When W ((110) face, low coverage, per adsorbed atom, for N) is measured, the heat of adsorption is 155 kcal/mol. When Ni (Fm-3m, (111) face, fcc, for N) is measured, the heat of adsorption is 135 kcal/mol. When C (powder, graphite, isosteric heat at zero coverage, graphitized carbon black, for Ar) is measured, the heat of adsorption is 2.35 kcal/mol. When Pd ((100) face, bond energy relative to gaseous O atom, for O) is measured, the heat of adsorption is 84 kcal/mol. Researchers measured Ru (per O atom relative to free atom, averaged, densest face, for O) and found that its heat of adsorption is 96 kcal/mol. When Ta (chemisorption, for H2) is measured, the heat of adsorption is 46 kcal/mol. Researchers measured C (powder, graphite, graphitized carbon black (Sterling MT), for cis-2-hexene C6H12) and found that its heat of adsorption is 9.7 kcal/mol. When Cu ((311) face, for CO) is measured, the heat of adsorption is 15 kcal/mol. Researchers measured W (desorption energy, dilute adlayer, for Xe) and found that its heat of adsorption is 9 kcal/mol. When Ir ((210) face, fcc, maximum, initial low coverage, for Xe) is measured, the heat of adsorption is 7.2 kcal/mol. When Ni (film, initial heat, evaporated film, for CO) is measured, the heat of adsorption is 35 kcal/mol. Researchers measured Pt (Fm-3m, (111) face, fcc, for H) and found that its heat of adsorption is 60 kcal/mol.